Reported measurements

| compound | Curie temperature [K], experimental |
|---|---|
| ThCo3Fe2 | 660 |
| YFe2 (crystalline compound) | 548 |
| Er | 19 |
| NdCr2Al20 (Fd-3m, CeCr2Al20 type) | 1.7 |
| La0.67Pb0.33MnO3 | 360 |
| MnP (orthorhombic, zero field; ferromagnetic to screw phase below about 47 K) | 291 |
| NdFe1.43Co8.57SiC0.5 (I41/amd, polycrystal, BaCd11 type) | 760 |
| Bi2FeMnO6 (double perovskite) | 440 |
| HoRh4B4 (magnetic ordering temperature from susceptibility cusp, zero pressure) | 6.8 |
| CrI3 (monolayer) | 45 |
| Ni2MnSn | 344 |
| HgCr2Se4 (Fd-3m, powder, normal spinel) | 108 |
| Fe4(Fe(CN)6)3 (Prussian blue) | 5.6 |
| CuCr2O4 (spinel) | 133 |
| GdCo3B2 | 54 |
| USbS (P4/nmm, ZrSiS type) | 154 |
| EuFe4As12 (filled skutterudite) | 152 |
| NiFe2O4 (ferromagnetic Curie point, lower end of the magnetic transition region) | 843 |
| Ni0.91W0.09 (approximate value) | 25 |
| UNi2 (P63/mmc, hexagonal Laves) | 21 |
| Gd3Sc1.25Fe3.75O12 | 216 |
| La0.7Te0.3Mn0.7Fe0.3O3 (orthorhombic) | 78 |
| Ni2Mn1.4In0.44Si0.16 (polycrystal, austenite, austenite phase, transforms to martensite on cooling) | 268 |
| Ho0.8Gd0.2Al2 (in a field of 19 kOe) | 63 |